Measured properties

By experiment, one obtains for UO2(OH)2 (γ, 298.15 K) a formation enthalpy of -1530 kJ/mol.